Laboratory data

composition, source, exciton binding energy [meV]
ZnS, measured, 38
CdTe, measured, 10
ZnO (free exciton), measured, 61
CuGaS2 (Γ5 exciton), measured, 39.4
"ZnO (P63mc, wurtzite, B exciton)", measured, 57
AlN (298 K), measured, 44
GaAs, measured, 4.21
"In0.53Ga0.47As (free exciton, 5 K)", measured, 2.5
"GaN (P63mc, wurtzite)", measured, 23
ZnTe, measured, 13
CdTe (ground-state exciton effective Rydberg), measured, 10
"Si (Fd-3m, diamond)", measured, 14.7
GaAs (approximate value), measured, 4
ZnO (B exciton), measured, 60
ZnS, measured, 39